Experimental results

[experimental] Al0.95Mg0.05 (polycrystal, Al-4.5 mass% Mg alloy plate): density = 2645 kg/m³
[experimental] CaTiO3 (perovskite): density = 4020 kg/m³